Measured properties

- KDy(MoO4)2 (ferromagnetic along c, antiferromagnetic along a): magnetic order (experimental) antiferromagnetic
- CeVO3 (distorted perovskite, C-type V order): magnetic order (experimental) antiferromagnetic
- Fe(OH)3 (Pmmn, bernalite, possibly slightly canted, weak net moment): magnetic order (experimental) antiferromagnetic
- NaVSe2 (type II): magnetic order (experimental) antiferromagnetic
- PrB6 (commensurate below about 4.2 K): magnetic order (experimental) antiferromagnetic
- FeRh (Pm-3m, bcc, CsCl type, becomes ferromagnetic above 338 K): magnetic order (experimental) antiferromagnetic
- KFe4Sb12 (Im-3, filled skutterudite): magnetic order (experimental) ferromagnetic
- Bi0.5Pb0.5Fe0.5Ti0.5O3 (ceramic): magnetic order (experimental) antiferromagnetic
- RbMnFe(CN)6 (I-4m2, low-temperature tetragonal): magnetic order (experimental) ferromagnetic
- GdIr2Si2: magnetic order (experimental) antiferromagnetic
- TiFe0.55Co0.45: magnetic order (experimental) ferromagnetic
- Mn3ZnN (perovskite, below 140 K): magnetic order (experimental) antiferromagnetic
- GdMo6Se8 (Chevrel): magnetic order (experimental) antiferromagnetic
- Nd3S4: magnetic order (experimental) ferromagnetic
- MnAu2 (ordered phase, helical spin structure): magnetic order (experimental) antiferromagnetic
- AlCr2 (I4/mmm, β): magnetic order (experimental) antiferromagnetic
- GdMnO3 (perovskite, canted): magnetic order (experimental) antiferromagnetic
- Fe2Cr0.97Mn0.03Al (B2 type, disordered): magnetic order (experimental) ferromagnetic
- Tb (helical antiferromagnetic at higher temperature): magnetic order (experimental) ferromagnetic
- NpC (Fm-3m, NaCl type, below 200 K): magnetic order (experimental) ferromagnetic
- Cr0.85Ni0.15Te (polycrystal, monoclinically distorted NiAs type): magnetic order (experimental) ferromagnetic
- EuMo6S8 (P-1, Chevrel phase, triclinic below 109 K): magnetic order (experimental) antiferromagnetic
- UP0.75Se0.25 (type IA, zero magnetic field): magnetic order (experimental) antiferromagnetic
- V6O13 (along b): magnetic order (experimental) antiferromagnetic